Measured properties

Researchers measured CuI (298.15 K) and found that its formation enthalpy is -68 kJ/mol.
When Al2Si2O5(OH)4 (halloysite, 298 K) is measured, the formation enthalpy is -4110 kJ/mol.
When VOCl (298.15 K) is measured, the formation enthalpy is -607 kJ/mol.
Researchers measured UO2SeO3 (298.15 K) and found that its formation enthalpy is -1520 kJ/mol.